Laboratory data

| composition | heat capacity [J/(mol K)], measured |
|---|---|
| Tm (P63/mmc, hcp, 293 K) | 26.9 |
| CdI2 (298 K) | 80 |
| WCl6 (298 K) | 175.4 |
| CdCl2 (R-3m, C19, 298 K) | 76.64 |
| Fe (Im-3m, bcc, 273 to 373 K) | 25.5 |
| ZrSiO4 (zircon, refractory material, 273 K) | 101 |
| Sn (298 K) | 27.8 |
| K2SO4 (298 K) | 131.5 |
| AgNO2 (298 K) | 80 |
| Al2O3 (ceramic, α, 99.5% alumina, commercial sintered ceramic, 298 K) | 86.5 |
| CaSO4(H2O)2 (gypsum, mean over the range, 283 to 373 K) | 186 |
| Ru (P63/mmc, hcp, 293 K) | 23.3 |
| Mn (293 K) | 26.2 |
| Sr (fcc) | 26.96 |
| Pd (mean over 0 to 100 °C, 273 to 373 K) | 25.5 |
| Ni (powder, relative to water = 1, a few degrees above 0 C) | 25.42 |
| Zn (historical 1819 data) | 25.4 |
| S (yellow, 298 K) | 23.7 |
| BiF3 (298.15 K) | 85.8 |
| K3Fe(CN)6 (P21/c, monoclinic, 298 K) | 316 |
| As2O3 (298 K) | 95.71 |
| Co (hcp, 293 K) | 24.5 |
| Sn (powder, relative to water = 1, a few degrees above 0 C) | 25.5 |
| Pb (1858 data) | 27.2 |
| ZnI2 (298 K) | 65.69 |
| PbCO3 (Pnma, cerussite, 289 to 320 K) | 88.5 |
| Si (Fd-3m, diamond, 298 K) | 21.1 |
| Be (hcp) | 16.99 |
| As2S3 (298 K) | 116.7 |
| As (Regnault 1840s value) | 25.52 |
| MgCl2 (solidified from melt, 297 to 373 K) | 77.52 |
| FeCl3 (298 K) | 96.7 |